{"formula": "Co3O4 (Fd-3m, Co2+ site, for Co, 4.2 K)", "source": "measured", "ordered moment [μB]": 3.25}
{"formula": "FeRh (Pm-3m, CsCl type, antiferromagnetic state, low temperature, near-equiatomic, for Fe)", "source": "measured", "ordered moment [μB]": 3.3}
{"formula": "Nd (P63/mmc, double hcp, modulation amplitude, cubic sites, for Nd)", "source": "measured", "ordered moment [μB]": 1.8}
{"formula": "NdOFeAs (low temperature, for Fe)", "source": "measured", "ordered moment [μB]": 0.25}
{"formula": "MnTe2 (Pa-3, pyrite, for Mn)", "source": "measured", "ordered moment [μB]": 5}
{"formula": "FeP (Pnma, MnP type, double-helix order, for Fe)", "source": "measured", "ordered moment [μB]": 0.41}
{"formula": "PbCrO3 (Pm-3m, cubic perovskite, for Cr)", "source": "measured", "ordered moment [μB]": 2.1}
{"formula": "UAs2 (P4/nmm, Cu2Sb type, for U)", "source": "measured", "ordered moment [μB]": 1.61}
{"formula": "MnGeO3 (R-3, ilmenite, for Mn, along c, 4.2 K)", "source": "measured", "ordered moment [μB]": 4.6}
{"formula": "PrO2 (low temperature, approximate value, for Pr)", "source": "measured", "ordered moment [μB]": 0.6}
{"formula": "CoUO4 (orthorhombic, for Co)", "source": "measured", "ordered moment [μB]": 4.2}
{"formula": "Cr3Se4 (C2/m, Cr II site, for Cr, 4.2 K)", "source": "measured", "ordered moment [μB]": 3}
{"formula": "Fe2GeS4 (Fe I site, for Fe, 4.2 K)", "source": "measured", "ordered moment [μB]": 3.98}
{"formula": "NiTiO3 (R-3, trigonal, for Ni, 4.2 K)", "source": "measured", "ordered moment [μB]": 2.2}
{"formula": "Y(Mn0.4Fe0.6)12 (I4/mmm, 8i site, average over Mn and Fe, for Mn/Fe, 78 K)", "source": "measured", "ordered moment [μB]": 0.98}
{"formula": "RuSr2GdCu2O8 (P4/mmm, powder, approximate; moment direction disputed, for Ru)", "source": "measured", "ordered moment [μB]": 1.18}
{"formula": "Cr3S4 (monoclinic, for Cr)", "source": "measured", "ordered moment [μB]": 2.3}
{"formula": "TbCo2B2 (for Tb, along a, 1.5 K)", "source": "measured", "ordered moment [μB]": 8.5}
{"formula": "Ca2MnO4 (K2NiF4 type, for Mn)", "source": "measured", "ordered moment [μB]": 2}
{"formula": "MgFe2O4 (spinel, Fe3+ on tetrahedral A site, 14 mol% Mg on A sites, for Fe)", "source": "measured", "ordered moment [μB]": 3.89}
{"formula": "CePdSb (low temperature, for Ce)", "source": "measured", "ordered moment [μB]": 0.9}
{"formula": "Sr2IrO4 (I41/a, canted in basal plane, for Ir)", "source": "measured", "ordered moment [μB]": 0.208}
{"formula": "Mn2Sb (P4/nmm, Cu2Sb type, Mn2 site, antiparallel to Mn1, for Mn)", "source": "measured", "ordered moment [μB]": 3.9}
{"formula": "CeCu2Ge2 (I4/mmm, ThCr2Si2 type, for Ce)", "source": "measured", "ordered moment [μB]": 0.74}